When SrTm2S4 (orthorhombic) is measured, the melting point is 1780 °C.